Laboratory data

Experiments find that Co (hexagonal, 298 K) has a saturation magnetostriction of -50 10⁻⁶.

Experiment gives Fe (Im-3m, bcc, along [100]) a saturation magnetostriction of 20.7 10⁻⁶.